U2PtC2
Band gap: 0 eV

UB2C
Band gap: 0 eV